Laboratory data

## (Ca0.99Eu0.01)4Si2O7F2 (powder, monoclinic)
Experimental results
unit cell: a = 7.562 Å, b = 10.572 Å, c = 10.945 Å

## GeSe0.75Te0.25 (hexagonal, long-c polytype)
Experimental results
unit cell: a = 3.817 Å

## SmCo4B (P6/mmm, CeCo4B type, 298 K)
Experimental results
unit cell: c = 6.861 Å

## Rb2CrCl4 (I4/mmm, powder, K2NiF4 type, 293 K)
Experimental results
unit cell: a = 5.142 Å, c = 15.769 Å

## CsCoF3 (R-3m, 9R)
Experimental results
unit cell: a = 6.194 Å, c = 22.61 Å

## VN (Fm-3m, B1)
Experimental results
unit cell: a = 4.139 Å

## Sb2S2O (kermesite)
Experimental results
unit cell: b = 8.19 Å

## Cs3W2Cl9
Experimental results
unit cell: a = 7.35 Å, c = 17.06 Å

## Fe2.4Ti0.6O4 (titanomagnetite)
Experimental results
unit cell: a = 8.482 Å

## Rb0.27WO3 (hexagonal)
Experimental results
unit cell: a = 7.39 Å, c = 7.54 Å

## Os4Al13 (mC34)
Experimental results
unit cell: a = 17.64 Å, b = 4.228 Å, c = 7.773 Å

## KAl2(PO4)2(OH)(H2O)2 (tinsleyite, natural crystal containing some Fe and Mn)
Experimental results
unit cell: a = 9.602 Å, b = 9.532 Å